Experimental results

C (diamond, experimental reference value) was studied experimentally, and its cohesive energy equals 7.37 eV per atom. As measured, LiI (Fm-3m, NaCl structure) is found to have a cohesive energy of 2.77 eV per atom. As measured, Ar (solid, latent heat of vaporization of the solid, 0 K) is found to have a cohesive energy of 0.08022 eV per atom. Li2O (cubic, atomization enthalpy at 298 K, 298 K) was studied experimentally, and its cohesive energy equals 4.04 eV per atom. As measured, Y2O3 (cubic, atomization enthalpy at 298 K, 298 K) is found to have a cohesive energy of 7.27 eV per atom. Zr was studied experimentally, and its cohesive energy equals 6.34 eV per atom. Rh was studied experimentally, and its cohesive energy equals 5.75 eV per atom. C (Fd-3m, diamond) was studied experimentally, and its cohesive energy equals 7.32 eV per atom. C (diamond) was studied experimentally, and its cohesive energy equals 7.38 eV per atom. Al was studied experimentally, and its cohesive energy equals 3.3477 eV per atom. Ta2C (hexagonal, atomization energy from thermochemical data at 298 K, 298 K) was studied experimentally, and its cohesive energy equals 8.58 eV per atom. Fe (Im-3m, bcc, 298 K) was studied experimentally, and its cohesive energy equals 3.9 eV per atom.